In the laboratory, P (rhombohedral, to simple cubic, approximate) shows a transition pressure of 10 GPa. In the laboratory, Zn(IO3)2 (III, to phase IV, tentative, structure undetermined, non-hydrostatic) shows a transition pressure of 13 GPa. According to lab measurements, Cs2Au2Br6 (perovskite-type, mixed-valence Au(I)/Au(III), to single-valence Au(II) state, approximate value) has a transition pressure of 7.5 GPa. According to lab measurements, MgSiO3 (perovskite, to post-perovskite, MgO pressure standard, 2500 K) has a transition pressure of 120 GPa. According to lab measurements, H2 (solid, to phase III, approximate, 300 K) has a transition pressure of 200 GPa. In the laboratory, Mg (P63/mmc, α (hcp, Mg type), to β, bcc W type) shows a transition pressure of 50 GPa. In the laboratory, CaCO3 (R-3c, calcite (CaCO3-I), to CaCO3-II, 298 K) shows a transition pressure of 1.5 GPa. In the laboratory, Tl (I, to phase II, midpoint of hysteresis) shows a transition pressure of 3.7 GPa.